| composition | bond length [Å], experimental |
|---|---|
| K2Ba3(P2O7)2 (Pmn21, shortest P-O distance, for P-O, 296 K) | 1.502 |
| PtBi2 (P-3, h2, distorted CdI2 type, Pt_I site, for Pt-Bi) | 2.76 |
| KCl (Fm-3m, rock salt, for K-Cl) | 3.15 |
| CaSi2 (hR6, shortest Ca-Si distance, for Ca-Si) | 2.98 |